Values from experiment

composition, source, unit cell
"InAs0.6Sb0.4 (cubic, melt-grown and zone refined)", lab-measured, a = 6.25 Å